Reported measurements

| formula | melting point [°C], measured |
|---|---|
| Cs2S6 (P-1, triclinic) | 185 |
| ClO3F (solid) | -146.49 |